Measured properties

| composition | Néel temperature [K], experimental |
|---|---|
| BaNi2(VO4)2 (approximate onset of long-range order) | 50 |
| PrB6 | 6.9 |
| NiTiO3 | 23.2 |
| CsCoCl3 (P63/mmc, CsNiCl3 type, upper of two magnetic transitions) | 20.8 |
| MnTeO3 (orthorhombic high-pressure form, MnSeO3 type) | 61 |
| CsMnBr3 (P63/mmc) | 8.42 |
| FeOOH (lepidocrocite (γ)) | 73 |
| Cs2MnCl4(H2O)2 (triclinic) | 1.8 |
| ErNiSi2 (Cmcm, CeNiSi2 type) | 3 |
| Nd3Ga5O12 (Ia-3d, garnet) | 0.516 |
| PrBa2Cu3O7 (ordering of Cu(2) sublattice, for Cu) | 285 |
| EuFe2As2 (I4/mmm, ThCr2Si2 type, A-type order of Eu sublattice, for Eu) | 20 |